NiTa2 is a metal, with no bandgap. What is the bandgap of YbNiSn? It has none, as it is a metal.